[experimental] HgBr2 (298 K): standard entropy = 162.8 J/(mol K)
[experimental] Ca4Ti3O10 (298 K): standard entropy = 328.44 J/(mol K)
[experimental] Be (alpha (hcp), 298.15 K): standard entropy = 9.44 J/(mol K)
[experimental] KI (298 K): standard entropy = 104.3 J/(mol K)
[experimental] Be2SiO4 (298 K): standard entropy = 64.5 J/(mol K)
[experimental] MgBr2(H2O)6: standard entropy = 397.48 J/(mol K)
[experimental] EuSe (second-law value from sublimation, 298.15 K): standard entropy = 99.6 J/(mol K)
[experimental] Sr4Al2O7 (298 K): standard entropy = 322.57 J/(mol K)